Laboratory data

Q: What diffusion prefactor D0 has been measured for Fe (0.1-1.0 wt% C, welded carbon steel couple, for C, 1023 to 1523 K)?
A: 0.12 cm²/s.

Q: What diffusion prefactor D0 has been measured for InSb (approximate, for Co)?
A: 1e-07 cm²/s.

Task: give the experimental result for Ni(OH)2 (lattice diffusion, exchange with aqueous NiCl2, for Ni, 298 to 368 K).
Answer: diffusion prefactor D0 2.5e-13 cm²/s

Task: give the experimental result for Zn (for In, along c, 544 to 686 K).
Answer: diffusion prefactor D0 0.062 cm²/s

Q: What diffusion prefactor D0 has been measured for Si0.79Ge0.21 (for Sn)?
A: 8000 cm²/s.

Q: What diffusion prefactor D0 has been measured for Si (for Pt)?
A: 160 cm²/s.

Task: give the experimental result for Si (effective diffusivity of interstitial, kick-out mechanism, highly dislocated Si, for Pt, 1223 to 1473 K).
Answer: diffusion prefactor D0 2.1 cm²/s

Q: What diffusion prefactor D0 has been measured for Si (monatomic hydrogen, for H)?
A: 0.0097 cm²/s.

Task: give the experimental result for Cd (for Cd, 453 to 573 K).
Answer: diffusion prefactor D0 0.68 cm²/s

Q: What diffusion prefactor D0 has been measured for Ni53Sb47 (P63/mmc, B8_2, for Ni, in the basal plane)?
A: 0.095 cm²/s.

Q: What diffusion prefactor D0 has been measured for Mg1.8Fe0.2SiO4 (olivine, normalised to oxygen fugacity 1e-7 Pa, for Ni, along c)?
A: 3.84e-05 cm²/s.

Task: give the experimental result for Ti0.5V0.5 (polycrystal, for U, 1173 to 1673 K).
Answer: diffusion prefactor D0 0.65 cm²/s